Experimental results

By experiment, one obtains for PtSe2 (monolayer, Se 3d3/2, epitaxial on Pt(111), for Se) a core-level binding energy of 55.19 eV.
By experiment, one obtains for SrCO3 (film, 1s, for O) a core-level binding energy of 532.4 eV.
By experiment, one obtains for Ti (2s, for Ti) a core-level binding energy of 561 eV.
Measurements on Cs (5p3/2, for Cs) yield a core-level binding energy of 11.8 eV.
By experiment, one obtains for Ge (3d, Ge surface, for Ge, 298 K) a core-level binding energy of 29.3 eV.
Measurements on BaHf0.5Ti0.5O3 (film, 1s, for O) yield a core-level binding energy of 530.5 eV.
Measurements on K2SnF6(H2O) (F 1s, for F) yield a core-level binding energy of 685.3 eV.
By experiment, one obtains for Hf0.59Sn0.27Ti0.34O2 (film, 2p1/2, PEALD film with C and Cl impurity, for Ti) a core-level binding energy of 464.53 eV.
Measurements on SnS2 (S 2p3/2, for S) yield a core-level binding energy of 161.45 eV.
Measurements on Ni(OH)2 (film, Ni 2p3/2, fitted component of mixed corrosion film on Ni-20%Cu, 20 h in NaCl solution, for Ni) yield a core-level binding energy of 855.8 eV.
Measurements on Fe (Fe 2p, steel counterface under polymer transfer film, for Fe) yield a core-level binding energy of 707 eV.
Measurements on Nd (4d, for Nd) yield a core-level binding energy of 118 eV.
By experiment, one obtains for CdTe ((100) face, 4d5/2, relative to valence band top, for Cd) a core-level binding energy of 10.175 eV.
By experiment, one obtains for Cr2O3 (2p3/2, for Cr) a core-level binding energy of 576.6 eV.
Measurements on NiO (film, O 1s, fitted component, electroplated Ni on carbon fibre, for O) yield a core-level binding energy of 529.6 eV.
By experiment, one obtains for MgF2 (Mg 1s, for Mg) a core-level binding energy of 1306.5 eV.
By experiment, one obtains for LiNi0.77Co0.1Mn0.1Cr0.03O2 (2p3/2, fitted Cr6+ component, C 1s = 284.6 eV, for Cr) a core-level binding energy of 578.7 eV.
By experiment, one obtains for LiNi0.78Co0.1Mn0.1Cr0.02O2 (2p3/2, second fitted Ni2+ component, C 1s = 284.6 eV, for Ni) a core-level binding energy of 855.4 eV.
By experiment, one obtains for Ag (N3 (4p3/2), for Ag) a core-level binding energy of 56 eV.
By experiment, one obtains for In2O3 (film, O 1s, component from oxygen-vacancy zone, for O) a core-level binding energy of 531.6 eV.
Measurements on Pd0.138Ag0.862 (3p1/2, for Ag) yield a core-level binding energy of 603.6 eV.
Measurements on Ce2O3 (3d5/2, approximate, referenced to C 1s = 284.6 eV, for Ce) yield a core-level binding energy of 882 eV.
Measurements on MoS2 (2H, 3d5/2, bulk starting material, for Mo) yield a core-level binding energy of 229.1 eV.
By experiment, one obtains for Ge (3s, for Ge) a core-level binding energy of 180.1 eV.
Measurements on Na (Na 2s, for Na) yield a core-level binding energy of 63.55 eV.
Measurements on Y2O3 (Y 3d5/2, reaction product at SiO2/YBa2Cu3O7-x interface, for Y, 298 K) yield a core-level binding energy of 156.8 eV.
Measurements on MoO2 (3d3/2, for Mo) yield a core-level binding energy of 232.3 eV.
By experiment, one obtains for Sr (4s, for Sr) a core-level binding energy of 38.9 eV.
Measurements on Bi (4p1/2, for Bi) yield a core-level binding energy of 805.8 eV.
By experiment, one obtains for KF (2s, for F) a core-level binding energy of 28.8 eV.
By experiment, one obtains for Ce2O3 (3d5/2, main peak, oxidised Ce foil surface, for Ce) a core-level binding energy of 885.8 eV.
Measurements on MnO2 (2p3/2, for Mn) yield a core-level binding energy of 641.8 eV.